Laboratory data

## KIO3 (perovskite, cubic or pseudocubic cell)
Experimental results
unit cell: a = 4.47 Å

## TiSb2 (I4/mcm, Al2Cu type (C16))
Experimental results
unit cell: a = 6.653 Å

## VCl3 (powder, FeCl3 type)
Experimental results
unit cell: a = 6.045 Å

## Nd3Ni13B2 (P6/mmm, 298 K)
Experimental results
unit cell: a = 5.026 Å, c = 10.959 Å

## NaZn4(OH)6Cl(SO4)(H2O)6 (P-3, gordaite)
Experimental results
unit cell: a = 8.356 Å, c = 13.025 Å

## Si (in vacuum, extrapolated to zero C and O, 295.65 K)
Experimental results
unit cell: a = 5.431 Å

## Pu (monoclinic, higher-temperature monoclinic allotrope)
Experimental results
unit cell: a = 9.28 Å

## V3P5SiO19 (P63)
Experimental results
unit cell: a = 14.467 Å, c = 7.46 Å

## FeS2 (marcasite)
Experimental results
unit cell: a = 4.464 Å, b = 5.44 Å, c = 3.39 Å

## Fe3C (cementite, quenched from 900 C)
Experimental results
unit cell: a = 4.516 Å, b = 5.084 Å, c = 6.747 Å

## Al4Mn (decagonal quasicrystal, period along tenfold axis, rounded, along c)
Experimental results
unit cell: c = 12 Å

## Li3Hg (cubic, cell of 16 atoms)
Experimental results
unit cell: a = 6.548 Å

## VB2 (P6/mmm, C32, B-rich)
Experimental results
unit cell: a = 2.994 Å, c = 3.048 Å

## Mg2Al4SiO10 (sapphirine, 298 K)
Experimental results
unit cell: a = 11.26 Å, b = 14.46 Å, c = 9.95 Å

## LiGa (Fd-3m, NaTl type)
Experimental results
unit cell: a = 6.19 Å

## Pr7O6(BO3)(PO4)2 (monoclinic)
Experimental results
unit cell: c = 12.442 Å

## PuNi5 (P6/mmm, CaZn5 type, Pu-rich limit)
Experimental results
unit cell: a = 4.872 Å

## Ir (fcc)
Experimental results
unit cell: a = 3.831 Å

## NH4ReO4 (I41/a)
Experimental results
unit cell: a = 5.883 Å, c = 12.979 Å

## ScCrS3 (trigonal)
Experimental results
unit cell: a = 10.595 Å, c = 35.43 Å

## Zr(Al0.1667Co0.8333)2 (Fd-3m, C15)
Experimental results
unit cell: a = 7.025 Å

## Pb3U8O27(H2O)10 (masuyite)
Experimental results
unit cell: a = 41.93 Å, b = 24.22 Å, c = 42.61 Å

## SrRuO3 (distorted orthorhombic)
Experimental results
unit cell: a = 5.573 Å, b = 5.538 Å

## Zr (Im-3m, β, bcc, above 840 C)
Experimental results
unit cell: a = 3.61 Å

## Ni3C (hexagonal)
Experimental results
unit cell: a = 2.628 Å, c = 4.306 Å

## ErNi2B2C (tetragonal, 11B-enriched, approximate)
Experimental results
unit cell: a = 3.5 Å, c = 10.5 Å

## Ag0.125Au0.125Pd0.75 (0 °C intercept of fit to measurements from about 25 °C upwards, 273 K)
Experimental results
unit cell: a = 3.932 Å

## NaAl(SO4)2(H2O)12 (γ-type alum)
Experimental results
unit cell: a = 12.21 Å

## Na2Fe5Si8O22(OH)2 (riebeckite, tremolite type)
Experimental results
unit cell: a = 9.729 Å, b = 18.065 Å, c = 5.334 Å

## NaNbO2F (powder, orthorhombic)
Experimental results
unit cell: a = 5.51 Å, b = 5.52 Å, c = 7.82 Å

## Bi0.95Eu0.05FeO3 (R3c, film, rhombohedral perovskite, nominal composition, coexisting with P4mm phase)
Experimental results
unit cell: a = 5.58 Å, c = 13.65 Å

## (NH4)Mn(PO4)(H2O) (niahite)
Experimental results
unit cell: a = 5.68 Å, b = 8.78 Å, c = 4.88 Å